Table 6. Bandgap of some solids
Material	E_g (eV)
CaHg3	0
Rb2Hg3Sn2S8	2.4
Hg2Cl2	3.5
BaHg	0
Cu2HgGeS4	1.6
Cs2HgSn3S8	2.72